Values from experiment

- Sn (grey, relative to white tin, 298 K): formation enthalpy (measured) -2.09 kJ/mol
- CsOH (II): formation enthalpy (measured) -407 kJ/mol
- SO3 (298 K): formation enthalpy (measured) -446 kJ/mol
- UTl3 (Pm-3m, AuCu3 type, 298 K): formation enthalpy (measured) -60.2 kJ/mol
- TaCl5 (298 K): formation enthalpy (measured) -860.4 kJ/mol
- Ba2SiO4 (orthorhombic, 298 K): formation enthalpy (measured) -2272.3 kJ/mol
- H3PO4 (298.15 K): formation enthalpy (measured) -1261 kJ/mol
- Ca4Si3O10(H2O)1.5 (298 K): formation enthalpy (measured) -6020.8 kJ/mol
- Ni3Ge: formation enthalpy (measured) -117 kJ/mol
- PrNi5 (CaCu5 type): formation enthalpy (measured) -160.6 kJ/mol
- BeAl2O4 (Pnma, chrysoberyl, 298 K): formation enthalpy (measured) -2300.8 kJ/mol
- CsI (298 K): formation enthalpy (measured) -342 kJ/mol
- AlN (hexagonal): formation enthalpy (measured) -318.6 kJ/mol
- MoOF4: formation enthalpy (measured) -1377 kJ/mol
- Zr5Si3 (298 K): formation enthalpy (measured) -576 kJ/mol
- MoF5: formation enthalpy (measured) -1385 kJ/mol
- Rb2TaCl6 (298 K): formation enthalpy (measured) -1669 kJ/mol
- MoSi2 (298 K): formation enthalpy (measured) -131.4 kJ/mol
- WCl4 (298 K): formation enthalpy (measured) -443.08 kJ/mol
- V2O5 (298 K): formation enthalpy (measured) -1558 kJ/mol
- DyCl3 (modification stable at room temperature): formation enthalpy (measured) -996 kJ/mol
- BaCO3 (Pnma, witherite, 298 K): formation enthalpy (measured) -1202 kJ/mol
- Ca2Al(PO4)2OH (bearthite, monoclinic): formation enthalpy (measured) -4327.2 kJ/mol
- Nb2C (hexagonal, 298 K): formation enthalpy (measured) -186.2 kJ/mol